Measured properties

NaNO3 (R-3c, 298 K) by measurement -> standard entropy 116.3 J/(mol K)
Nd (298 K) by measurement -> standard entropy 73.7 J/(mol K)
Ce2C3 (298 K) by measurement -> standard entropy 173.7 J/(mol K)
NdBr3 (298.15 K) by measurement -> standard entropy 194.1 J/(mol K)
BaSeO3 (derived from Gibbs energy and enthalpy, 298.15 K) by measurement -> standard entropy 145.59 J/(mol K)
Ni0.35Si0.65 (cubic, 298 K) by measurement -> standard entropy 22 J/(mol K)
B2O3 (crystalline, 298 K) by measurement -> standard entropy 53.97 J/(mol K)
TiO (s-A (low-temperature), 298 K) by measurement -> standard entropy 34.27 J/(mol K)
VC (298 K) by measurement -> standard entropy 28.298 J/(mol K)
FeTi (cubic, 298 K) by measurement -> standard entropy 52.7 J/(mol K)
TiF4 (298 K) by measurement -> standard entropy 133.96 J/(mol K)
Cr4C (Fm-3m, D8_4 (cubic chromium carbide, usually called Cr23C6), 298 K) by measurement -> standard entropy 105.8 J/(mol K)
NaAlSi3O8 (high albite, 298.15 K) by measurement -> standard entropy 224.41 J/(mol K)
NH4ClO4 (orthorhombic, 298 K) by measurement -> standard entropy 184.1 J/(mol K)
AgF (cubic, 298 K) by measurement -> standard entropy 83.7 J/(mol K)
Mg(ClO4)2(H2O)6 (298 K) by measurement -> standard entropy 521 J/(mol K)